Values from experiment

By experiment, one obtains for CdSe (at 10000 nm, hexagonal, in the basal plane, 298 K) a refractive index of 2.4331.
Measurements on CuGaSe2 (I-42d, at 2000 nm, chalcopyrite, along c) yield a refractive index of 2.751.